compound, source, bond length [Å]
"UN2 (Fm-3m, fluorite, for U-N)", experimental, 2.3
"Tb (to 6 neighbours in same close-packed layer, for Tb-Tb, 298 K)", experimental, 3.606
"Fe3P (crystalline, average over neighbour shell, for Fe-P)", experimental, 2.34
"Na2HAsO4(H2O)7 (As to non-hydroxyl O, for As-O)", experimental, 1.662
"(NH4)2Cu(SO4)2(H2O)6 (water H2O(7), second H, riding-motion corrected, for O-H)", experimental, 0.983
"CuS (average first-shell distance, for Cu-S)", experimental, 2.24
"Mg2Si2O6 (Pbca, orthoenstatite, average, bridging oxygen, for Si-O)", experimental, 1.666
"ZnO (P63mc, wurtzite, single apical bond, for Zn-O)", experimental, 1.988